Q: What Pockels coefficient has been measured for Ba2NaNb5O15 (r33, Fe-doped)?
A: 57 pm/V.

Q: What Pockels coefficient has been measured for LiNbO3 (R3c, r13, unclamped, corrected for piezoelectric strain)?
A: 10.7 pm/V.

Task: give the experimental result for KNbO3 (orthorhombic, r13).
Answer: Pockels coefficient 28 pm/V

Q: What Pockels coefficient has been measured for NH4H2PO4 (at 546 nm, tetragonal (-42m), r63)?
A: 8.56 pm/V.

Task: give the experimental result for HgS (at 633 nm, trigonal (class 32), r41, clamped).
Answer: Pockels coefficient 1.4 pm/V

Q: What Pockels coefficient has been measured for BaTiO3 (tetragonal, r51, clamped, 295 K)?
A: 820 pm/V.

Task: give the experimental result for LiNbO3 (at 633 nm, trigonal 3m, r33, unclamped).
Answer: Pockels coefficient 30.9 pm/V

Q: What Pockels coefficient has been measured for Ba5.3Na0.7Nb8.7Ti1.3O30 (effective r_c, from half-wave voltage, 298 K)?
A: 57 pm/V.

Q: What Pockels coefficient has been measured for BaTiO3 (at 632.8 nm, r51, unclamped, 298 K)?
A: 1300 pm/V.

Q: What Pockels coefficient has been measured for KNbO3 (at 632.8 nm, mm2, r42, clamped)?
A: 360 pm/V.

Q: What Pockels coefficient has been measured for LiNbO3 (at 633 nm, trigonal, effective rc = r33 - r13(no/ne)^3, unclamped)?
A: 20.1 pm/V.

Task: give the experimental result for LiNbO3 (at 633 nm, trigonal 3m, r33, unclamped (low frequency)).
Answer: Pockels coefficient 32.2 pm/V

Q: What Pockels coefficient has been measured for LiNbO3 (at 633 nm, r13, clamped and unclamped equal, absolute value, congruent, 2.5 mol% ZrO2)?
A: 7.2 pm/V.

Task: give the experimental result for LiNbO3 (at 633 nm, r51, clamped, at 50-86 MHz).
Answer: Pockels coefficient 26 pm/V

Task: give the experimental result for ZnS (at 500 nm, r41, 298 K).
Answer: Pockels coefficient 1.81 pm/V

Task: give the experimental result for Ba2NaNb5O15 (r23, unclamped (low frequency), 298 K).
Answer: Pockels coefficient 13 pm/V

Task: give the experimental result for LiNbO3 (at 633 nm, r22 clamped, absolute value, congruent, doped 2 mol% ZrO2, 298 K).
Answer: Pockels coefficient 2.9 pm/V

Q: What Pockels coefficient has been measured for CdGeP2 (I-42d, at 3390 nm, chalcopyrite, r41, 300 K)?
A: 3 pm/V.

Q: What Pockels coefficient has been measured for GdCa4O(BO3)3 (at 632.8 nm, r53, unclamped, 298 K)?
A: 1.5 pm/V.

Task: give the experimental result for LiTaO3 (at 546 nm, effective linear coefficient r_c).
Answer: Pockels coefficient 22 pm/V

Q: What Pockels coefficient has been measured for ZnTe (F-43m, at 3390 nm, zincblende, r41, clamped)?
A: 3.2 pm/V.

Task: give the experimental result for BaTiO3 (tetragonal, r51 = r42, unclamped).
Answer: Pockels coefficient 1640 pm/V

Task: give the experimental result for KTiOAsO4 (r33, clamped).
Answer: Pockels coefficient 40 pm/V

Task: give the experimental result for Ba3(B3O6)2 (at 633 nm, β, r333 (r33), unclamped, 293 K).
Answer: Pockels coefficient 0.29 pm/V